Experimental results

Si ((100) face, n-type, sulfur segregated at interface, with NiSi) | measured | Schottky barrier for electrons 0.07 eV
SiC (6H, n-type, with In, 300 K) | measured | Schottky barrier for electrons 0.84 eV
Si (n-type Si, polycrystalline silicide, same on (111) and (100), with Ni2Si) | measured | Schottky barrier for electrons 0.66 eV
SiC (P63mc, 4H, n-type, with Ni, 300 K) | measured | Schottky barrier for electrons 1.67 eV
ZnO (diode under 10 uW/cm2 illumination, ideality factor 1.71, with Ag) | measured | Schottky barrier for electrons 0.69 eV
ZnO ((0001) face, solvent-cleaned, air-exposed, with Ag) | measured | Schottky barrier for electrons 0.69 eV
Si (n-type Si, with W) | measured | Schottky barrier for electrons 0.67 eV
SiC (P63mc, 4H, with Pt) | measured | Schottky barrier for electrons 1.39 eV
GaAs ((110) face, 1e+17 carriers per cm³, n-type, metal deposited as preformed clusters, Fermi level below CBM, with Ag) | measured | Schottky barrier for electrons 0.32 eV
CdTe (n-type, highest reported value, with Cu, 300 K) | measured | Schottky barrier for electrons 0.82 eV
Si ((111) face, cleaved surface, 1 monolayer Ga coverage, with Ga, 298 K) | measured | Schottky barrier for electrons 0.78 eV
SiC (P63mc, 6H, n-type, interface layer suspected, with Ag) | measured | Schottky barrier for electrons 0.699 eV